Values from experiment

## CaTiSiO5 (sphene, 298 K)
Experimental results
formation enthalpy: -2603.3 kJ/mol